{"formula": "LiNbO3 (along c, 600 K)", "source": "lab-measured", "linear thermal expansion coefficient [10⁻⁶/K]": 2}